Measured properties

Experiments find that Ti (Im-3m, film, bcc, nanocrystalline, initial growth stage, magnetron sputtered) has a unit cell of a = 3.32 Å.
Experiments find that Mg2Ge (Fm-3m, cubic) has a unit cell of a = 6.39 Å.